Laboratory data

Experiments find that Mo (derived from expansion, compressibility and heat capacity) has a Grüneisen parameter of 1.57.